Measured properties

formula, source, work function [eV]
VB2 (extrapolated to 0 K from linear high-temperature dependence), experimental, 3.98
"Si ((111) face, cleaved, 2x1 reconstructed surface, 298 K)", experimental, 4.87
Pd, experimental, 4.79
"Li (bcc, printed beside the (100) row; possibly polycrystalline or film, orientation mark not legible)", experimental, 2.9
Ni (polycrystal), experimental, 5.03
"Ca12Al14O32 (C12A7 electride, mechanically polished in ultrahigh vacuum, extrapolated to zero bias and photocurrent, approximate)", experimental, 2.4
Dy2O3 (thermionic), experimental, 2.2
W ((112) face), experimental, 4.71
Lu, experimental, 2.9
Fe (bcc), experimental, 4.6
"HoB6 (film, coating on metal, extrapolated to 0 K from linear high-temperature fit)", experimental, 3.42
"W (bcc, typical value, no specific face)", experimental, 4.57
Cd (average of literature values), experimental, 4.1
W (average of reported values), experimental, 4.54
VC0.87 (approximate), experimental, 4.08
LaB6 (effective work function), experimental, 2.66
"Pd (film, deposited at 77 K, annealed at 388 K)", experimental, 5.4
"Zn (polycrystal, preferred literature value)", experimental, 4.3
"ThO2 (film, coating on metal, extrapolated to 0 K from linear high-temperature fit)", experimental, 2.37
"MoO3 (film, polycrystalline thin film)", experimental, 6.82
HfC (1400 K), experimental, 3.65
"Ir (Fm-3m, A1 (fcc))", experimental, 5.03
"W ((110) face, clean surface before Cs exposure)", experimental, 5.25
Ni (clean surface), experimental, 4.7
"C (amorphous, film, amorphous carbon, field emitter array surface, before oxygen radical treatment)", experimental, 3.6
W ((122) face), experimental, 4.3
Cu ((100) face), experimental, 4.6
U (approximate), experimental, 3.45
"Au (film, clean film prepared in ultrahigh vacuum)", experimental, 5.28
Mg, experimental, 3.63
Tl, experimental, 4.09
Ta (approximate), experimental, 4.13